Experimental results

By experiment, one obtains for Ca2PO4Cl (Pbcm, average, Ca on Cs site, for Ca-Cl) a bond length of 2.89 Å.
Measurements on La0.8Ca0.2MnO3 (Pnma, ceramic, orthorhombic perovskite, mean Mn-O distance, for Mn-O) yield a bond length of 1.969 Å.
By experiment, one obtains for Rb (bcc, for Rb-Rb, 92 K) a bond length of 4.87 Å.
Measurements on Nd (P63/mmc, α-La type, mean of in-plane and out-of-plane neighbour distances, for Nd-Nd) yield a bond length of 3.64 Å.
Measurements on CsCaF3 (Pm-3m, perovskite, for Ca-F) yield a bond length of 2.26 Å.
By experiment, one obtains for NH4SCN (P21/c, for C-N, 81 K) a bond length of 1.176 Å.
By experiment, one obtains for Bi (solid, listed as at melting point, for Bi-Bi) a bond length of 3.09 Å.
Measurements on Pr (α, hcp, structure assignment uncertain, for Pr-Pr, 293 K) yield a bond length of 3.64 Å.
By experiment, one obtains for Tl0.96Ba2NdCu2O6.96 (shortest, Ba-O(3), for Ba-O) a bond length of 2.609 Å.
Measurements on Se (P21/c, α monoclinic, for Se-Se) yield a bond length of 2.34 Å.
By experiment, one obtains for NaN2H3BH3 (P21/c, for N-N, 298 K) a bond length of 1.453 Å.
Measurements on MgCO3 (magnesite, cation-oxygen distance, six-fold site mean, for Mg-O) yield a bond length of 2.102 Å.